composition & method & refractive index \\
\hline
Si31N52O17 (amorphous, film, PECVD film at 300 C, Auger composition, hydrogen not counted, 298 K) & experiment & 1.75 \\
ZnSe (at 632.8 nm, 300 K) & experiment & 2.592 \\
Al2SiO5 (Pnma, at 589 nm, sillimanite, middle principal value) & experiment & 1.662 \\
ZnSe (at 633 nm, cubic (-43m)) & experiment & 2.6 \\
SiO2 (at 589 nm, quartz, greatest principal value) & experiment & 1.55 \\
Cu3(MoO4)2(OH)2 (at 589 nm, greatest principal value) & experiment & 2.02 \\
Pt(NH3)2ClNO2 (at 589 nm, least principal value) & experiment & 1.764 \\
GaAs0.875P0.125 (polycrystal, at 2070 nm, Se- or Te-doped, n~1e18 cm-3, 300 K) & experiment & 3.26 \\
PbTiO3 (film) & experiment & 2.5 \\
K2S4O6 (Cc, at 656 nm, monoclinic, least principal value) & experiment & 1.5896 \\
Sr2B11O16(OH)5(H2O) (at 589 nm, p-veatchite, least principal value) & experiment & 1.55 \\
Na3PO4(H2O)12 (at 589 nm, in the basal plane) & experiment & 1.4486 \\
PbCrO4 (P21/c, at 671 nm, crocoite, greatest principal value) & experiment & 2.66 \\
Sb (at 589 nm) & experiment & 3.04 \\
InP (at 620 nm, 298 K) & experiment & 3.43 \\
SiO2 (amorphous, at 1319 nm, fused silica) & experiment & 1.4463 \\
SnO2 (at 589 nm, tetragonal, along c) & experiment & 2.088 \\
HFe(SO4)2(H2O)4 (at 589 nm, rhomboclase, artificial, least principal value) & experiment & 1.533 \\
PbMoO4 (at 633 nm, along c, 298 K) & experiment & 2.26 \\
Na3PO4 (at 589 nm, middle principal value) & experiment & 1.499 \\
ZnS (at 500 nm, β) & experiment & 2.42 \\
Ge (at 2100 nm) & experiment & 4.1 \\
TeO2 (at 476.5 nm, paratellurite, in the basal plane, 298 K) & experiment & 2.3394 \\
SiO2 (amorphous, film, at 632.8 nm, photo-CVD at 100 C from silane and NO2, as deposited on Si, 298 K) & experiment & 1.46 \\
NaCl (at 4300 nm) & experiment & 1.52 \\
CsI (at 9000 nm, 297 K) & experiment & 1.7399 \\
MgF2 (polycrystal, at 5000 nm) & experiment & 1.34 \\
LiInS2 (at 425 nm, along c) & experiment & 2.4208 \\
Mg0.6Fe0.4SiO3 (at 589 nm, orthopyroxene, middle principal value) & experiment & 1.728 \\
Fe9(PO4)4(OH)12 (Pbcm, at 589 nm, laubmannite, greatest principal value) & experiment & 1.892 \\
H2O (at 670.8 nm, ice, hexagonal, along c, 268.65 to 272.15 K) & experiment & 1.3083 \\
(UO2)2(SO4)2(H2O)5 (P21/c, at 589 nm, shumwayite, middle principal value) & experiment & 1.588 \\